Measured properties

formula	magnetic anisotropy constant (experimental) [MJ/m³]
Co0.0371Mn0.722Fe2.234O4 (290 K)	0.00936
Ni0.25Fe2.75O4 (295 K)	-0.0072
Co0.04Fe2.96O4 (inverse spinel)	0.03
Co0.041Mn0.878Fe2.068O4 (200 K)	0.01729
Co0.8Fe2.2O4 (cubic ferrite, aged 3 days at 150 C, 77 K)	0.44
Co1.1Fe1.9O4 (cubic ferrite, 293 K)	0.18
SmCo2Fe2B (K1, 77 K)	24.2
Ni (cubic, K1, 298 K)	-0.00548